Task: give the experimental result for NbB (film, deposited film, may depend on deposition, 293 K).
Answer: resistivity 64 μΩ cm

Q: What resistivity has been measured for Mg3Bi2 (printed as conductivity, nominal 40.0 at% Bi, 323 K)?
A: 200 μΩ cm.

Q: What resistivity has been measured for Al (400 K)?
A: 3.9 μΩ cm.

Task: give the experimental result for Fe (pure, 288 K).
Answer: resistivity 10 μΩ cm

Q: What resistivity has been measured for Sb (residual resistivity subtracted, 150 K)?
A: 18 μΩ cm.

Task: give the experimental result for Cu0.28Ni0.72.
Answer: resistivity 48 μΩ cm

Task: give the experimental result for Fe.
Answer: resistivity 9.7 μΩ cm

Task: give the experimental result for Mo0.66Re0.34 (293 K).
Answer: resistivity 21 μΩ cm